Experimental results

| formula | unit cell, measured |
|---|---|
| HoBa2Cu3O7 (orthorhombic 123 structure, oxygen content 7-δ) | a = 3.85 Å, b = 3.88 Å, c = 11.64 Å |
| Gd (P63/mmc, hcp, average of determinations, 298 K) | a = 3.63 Å, c = 5.78 Å |
| Fe2V4O13 (monoclinic) | a = 8.3 Å, b = 9.4 Å, c = 14.56 Å |
| AcOF (Fm-3m, CaF2 type) | a = 5.93 Å |
| K0.89Na0.06Rb0.05Al1.3Li1.7Al0.6Si3.4O10(OH)0.5F1.5 (polylithionite 1M) | a = 5.2 Å, b = 9.01 Å, c = 10.09 Å |
| TmSe0.6Te0.4 | a = 6 Å |
| Ca3Si6O15(H2O)6 (okenite, triclinic primitive superstructure cell) | a = 9.81 Å, b = 14.56 Å, c = 22.02 Å |
| Ba(Sc0.67U0.33)O3 (Fm-3m, (NH4)3FeF6 structure, ordered perovskite) | a = 8.49 Å |
| Ca(H2O)7Cd2Br6 | a = 8.08 Å, b = 18.68 Å, c = 12.18 Å |
| Cr (α, cI2, 298 K) | a = 2.88 Å |
| CeAs (Fm-3m, rock salt) | a = 6.07 Å |
| Ag2Se (high naumannite, cubic) | a = 4.99 Å |
| Cs2Te(S2O3)2(H2O)1.5 (orthorhombic) | a = 21.76 Å, b = 9.55 Å, c = 12.91 Å |
| Bi2S3 (orthorhombic) | a = 11.15 Å, b = 11.3 Å, c = 3.98 Å |
| MgFe2O4 (Fd-3m, spinel, fraction of Mg on A sites 0.12) | a = 8.39 Å |
| BaH2 (powder, α, tritium isotope, BaT2; Pbnm setting) | c = 4.16 Å |